Reported measurements

Zn0.9Co0.05Li0.1O (film, 298 K) by measurement -> magnetic order ferromagnetic
KCuF3 (tetragonal distorted perovskite, one-dimensional antiferromagnet) by measurement -> magnetic order antiferromagnetic
UGeSe (I4/mmm, powder, UGeTe type) by measurement -> magnetic order antiferromagnetic
CeMgZn2 (Fm-3m, polycrystal, Heusler-type cubic) by measurement -> magnetic order antiferromagnetic
YFeO3 (canted) by measurement -> magnetic order antiferromagnetic
CoFe2O4 (Fd-3m, polycrystal, spinel) by measurement -> magnetic order ferrimagnetic
CrI3 (A-type, few layers) by measurement -> magnetic order antiferromagnetic
(Cr0.954Al0.046)0.95Mo0.05 (powder, commensurate spin-density wave, 4 K) by measurement -> magnetic order antiferromagnetic
Mn0.98Cr0.02CoGe (polycrystal, annealed melt-spun ribbon) by measurement -> magnetic order ferromagnetic
Gd2Fe3Si5 (P4/mnc, Sc2Fe3Si5 type) by measurement -> magnetic order antiferromagnetic
In0.94Fe0.06As (film, n-type) by measurement -> magnetic order ferromagnetic
CrPt (ordered f.c. tetragonal, c/a < 1) by measurement -> magnetic order antiferromagnetic
NpIr2 (Fd-3m, cubic Laves phase (MgCu2 type)) by measurement -> magnetic order antiferromagnetic
MnO2 (P42/mnm, rutile, spiral spin structure) by measurement -> magnetic order antiferromagnetic
NdTe (Fm-3m, cubic) by measurement -> magnetic order antiferromagnetic
MnBi (NiIn2 type, quenched high-temperature phase) by measurement -> magnetic order ferrimagnetic